Values from experiment

Y (273 K) | measured | heat capacity 26.1 J/(mol K)
Pd (mean over the temperature range, 273 to 373 K) | measured | heat capacity 26.4 J/(mol K)